When LiNbO3 is measured, the optical gap is 3.5 eV.

Researchers measured Ga2O3 (R-3c, α, corundum) and found that its optical gap is 5.3 eV.

Researchers measured Cu2ZnSiS4 (unpolarized light, optical absorption, 300 K) and found that its optical gap is 3.2 eV.

Researchers measured TiO2 (I41/amd, film, anatase, sputtered coating on glass, annealed at 600 °C, Tauc plot) and found that its optical gap is 3.1 eV.

When ZnTe (300 K) is measured, the optical gap is 2.2 eV.

When ZnFe2O4 is measured, the optical gap is 1.9 eV.

When Ga2Te3 (α, 300 K) is measured, the optical gap is 1.4 eV.

Researchers measured ZnS (film, chemical bath deposited at 90 C on glass, mean of five films, optical absorption) and found that its optical gap is 3.6 eV.

Researchers measured C (graphdiyne, direct, bulk multilayer graphdiyne, approximate, residual hydroxyl groups, optical absorption) and found that its optical gap is 0.6 eV.

When Mg0.01Zn0.99O (film, wurtzite, direct, MOCVD film on sapphire, transmittance) is measured, the optical gap is 3.4 eV.

When CdTe (film, cubic, as-deposited, electroplated at 65 C, Tauc plot) is measured, the optical gap is 1.5 eV.

Researchers measured Sn2S3 (film, orthorhombic, direct, chemical bath deposited) and found that its optical gap is 1.3 eV.

Researchers measured K0.75Bi0.25Nb0.75Fe0.25O3 (ceramic) and found that its optical gap is 2.2 eV.

When ZnSe (film, 37 nm thick, sputtered at 60 W, ellipsometry) is measured, the optical gap is 2.6 eV.

Researchers measured Sb2Se3 (film, indirect, chemical bath deposited, optical absorption) and found that its optical gap is 1.2 eV.

When Al0.74Ga0.26N (film, heavily Si-doped, band-to-band excitation peak, photoluminescence excitation, 298 K) is measured, the optical gap is 5.2 eV.

When Cd0.07Zn0.93O (film, optical absorption, 298 K) is measured, the optical gap is 3.0 eV.

When CdS (powder, hexagonal, diffuse reflectance Tauc plot) is measured, the optical gap is 2.3 eV.

When GeS2 (amorphous, glass, approximate) is measured, the optical gap is 3.2 eV.

When ZnO (P63mc, film, wurtzite, direct, 2 at.% H, sputtered at 150 C, optical absorption) is measured, the optical gap is 3.3 eV.

Researchers measured B5C (film, PECVD film, undoped, contains some hydrogen) and found that its optical gap is 0.9 eV.

When TiO2 (P42/mnm, powder, rutile, direct Tauc plot, phase assigned within multiphase powder, diffuse reflectance Tauc plot) is measured, the optical gap is 3.0 eV.

When MgO (mostly optical data, may exceed electronic gap) is measured, the optical gap is 8.0 eV.

When La0.6Y1.4O3 (film, hexagonal, annealed at 600 °C, optical absorption) is measured, the optical gap is 5.7 eV.